formula	Young's modulus (measured) [GPa]
Cs (Im-3m, bcc, annealed, 300 K)	1.7
TiN (film, arc ion plated coating, Poisson's ratio 0.25 assumed)	489
Cu3Sn (296 K)	133
Cu (polycrystal, oxygen-free C10100 grade)	117
Si3N4 (ceramic, β, isotropic polycrystal)	317
Si3N4 (ceramic, hot-pressed, typical value)	300
Cu (fcc, annealed, 293 K)	118
Ag (Fm-3m, fcc)	83
SiC (ceramic, α, hot pressed, 99.35% dense, 1-2 wt% Al, 1673 K)	417
BeO (ceramic, hot-pressed)	400
Cu2O (Pn-3m, cuprite)	30
SiC (CVD material)	481
Ru (293 K)	410
Al (polycrystal, rolled)	70
Mo (wire, 298 K)	343
AlN (ceramic)	279
Pb (Fm-3m, A1 (fcc))	16
Ge20Sb15Se65 (amorphous)	19
SiC (ceramic, sintered, approximate typical value, density 3.1 g/cm3)	380
Pd0.603Ag0.397 (40 wt% Ag alloy)	135
AgBr	25
SiC (whisker, tensile modulus along whisker axis)	480
Pt (fcc, 293 K)	170
Pu (298 K)	96